Cu2CoGeSe4 (incongruent) by measurement -> melting point 781 °C
GaBr3 (orthorhombic) by measurement -> melting point 122 °C
Na (coarsely rounded value) by measurement -> melting point 100 °C
ZnO (P63mc, wurtzite, decomposes above 1700 C, below melting point) by measurement -> melting point 1980 °C
ThS (face-centred cubic, in argon arc) by measurement -> melting point 2340 °C
Na2MoO4 by measurement -> melting point 689 °C
Tc2O7 by measurement -> melting point 120 °C
BaI2(H2O)6 by measurement -> melting point 26 °C
KHg2 by measurement -> melting point 270 °C
CsAlCl4 (congruent) by measurement -> melting point 364 °C
FeF2 by measurement -> melting point 1100 °C
Ir by measurement -> melting point 2440 °C
KClO3 by measurement -> melting point 368 °C
TiO2 (rutile) by measurement -> melting point 1830 °C
CdEr4S7 (C2/m, monoclinic, Y5S7 type, incongruent) by measurement -> melting point 1350 °C
CsPbBi3Se6 (β, hexagonal) by measurement -> melting point 691 °C
MgCr2O4 (spinel) by measurement -> melting point 2350 °C
Os by measurement -> melting point 3030 °C
TiC (cubic) by measurement -> melting point 3160 °C
Ca4Ti3O10 (incongruent, peritectic decomposition to CaTiO3) by measurement -> melting point 1760 °C
Cs2S (orthorhombic) by measurement -> melting point 520 °C
Rb (bcc) by measurement -> melting point 39 °C
Hg3In2Te6 (congruent) by measurement -> melting point 711 °C
Eu by measurement -> melting point 825 °C
BI3 by measurement -> melting point 50 °C
SiBr3Cl by measurement -> melting point -21 °C
ReOF5 by measurement -> melting point 44 °C
Fe3Zn10 (incongruent, peritectic formation temperature) by measurement -> melting point 765 °C
Li3GaF6 (α) by measurement -> melting point 740 °C
ZrCl4 (sublimes at 331 C) by measurement -> melting point 437 °C
TiN by measurement -> melting point 2900 °C
GaAs (F-43m, zincblende) by measurement -> melting point 1240 °C